| compound | core-level binding energy [eV], experimental |
|---|---|
| Tl2Ba2CuO6 (3d3/2, for Ba) | 793.2 |
| Ba0.9Mg0.1Mn0.7Cu0.3O3 (Mn 2p3/2, deconvoluted Mn(IV) component, nominal composition, for Mn) | 642.2 |
| FeO (3s, for Fe) | 93.3 |
| (NH4)4NiMo6O24H6 (3d5/2, for Mo) | 231.6 |
| MoSe2 (powder, Mo 3d3/2, nanosheets about 20 nm thick, mixed 2H and 3R, for Mo) | 232.4 |
| Li2Si2O5 (Li 1s, crystalline, C 1s at 284.8 eV, for Li) | 55.3 |
| LiMn2O4 (2p3/2, second of three components, for Mn) | 642.5 |
| ZnSO4 (S 2p, C 1s reference 285 eV, for S) | 169.8 |
| Nd (3d5/2, for Nd) | 980.9 |
| Li2CO3 (O 1s, for O) | 532.5 |
| Cu2O (film, O 1s, oxide film on copper, for O) | 530.1 |
| MnO2 (powder, β, 2p3/2, for Mn) | 642.2 |